Reported measurements

[measured] TiO: melting point = 1749 °C
[measured] NaI: melting point = 665 °C
[measured] NbC: melting point = 3550 °C
[measured] Al3Fe (incongruent, peritectic): melting point = 1157 °C
[measured] Na2MoO4: melting point = 687 °C
[measured] TiN (Fm-3m, B1): melting point = 2930 °C
[measured] HfN (cubic): melting point = 3330 °C
[measured] MnP (orthorhombic): melting point = 1193 °C
[measured] K2CO3 (β): melting point = 900 °C
[measured] Y3Al5O12: melting point = 1940 °C
[measured] Hg2I2 (I4/mmm, D3_1 type): melting point = 290 °C
[measured] CuO (C2/c, tenorite): melting point = 1336 °C